[measured] WSe2 (suspended flake, 14 layers, in the basal plane): Young's modulus = 165 GPa
[measured] SiC (F-43m, 3C): Young's modulus = 410 GPa
[measured] Al2O3 (ceramic, commercial 99.7% alumina): Young's modulus = 370 GPa
[measured] SiC (ceramic, pressureless sintered, purity above 98%): Young's modulus = 400 GPa